K (273 K) | experimental | thermal conductivity 96 W/(m K)
Bi0.5Sb1.5Te3 (lattice part, p-type, excess Te, 298 K) | experimental | thermal conductivity 0.9 W/(m K)